Researchers measured Fe4N (cubic metallic perovskite, face-centred Fe site, for Fe) and found that its ordered moment is 2 μB. Researchers measured Nd (one of two listed moments, for Nd, 4.2 K) and found that its ordered moment is 2.3 μB. Researchers measured SrTcO3 (Pnma, orthorhombic perovskite, for Tc, 4 K) and found that its ordered moment is 2.13 μB. Researchers measured Cr (bcc, approximate, for Cr) and found that its ordered moment is 0.45 μB. When BaNiF4 (Cmc21, orthorhombic, for Ni, 4.2 K) is measured, the ordered moment is 1.96 μB. When FePd3 (for Fe) is measured, the ordered moment is 3 μB. Researchers measured Mn (I-43m, α-Mn, second of four inequivalent moments, for Mn) and found that its ordered moment is 1.78 μB.